Experiments find that SrBi4O7 (powder, Tauc plot with exponent 1/2 (indirect), diffuse reflectance Kubelka-Munk) has an optical gap of 2.5 eV.
Experiment gives Zn4Sb3 (film, β, direct-transition Tauc fit, as-grown nanocrystalline film, Zn-rich by EDX (65 at% Zn), Tauc plot) an optical gap of 1.27 eV.
Experiments find that In2O3 (film, doped with 1.5% Eu) has an optical gap of 4.09 eV.
Experiment gives CdTe (film, laser-synthesised polycrystalline film, 1000 A thick, optical transmission) an optical gap of 1.47 eV.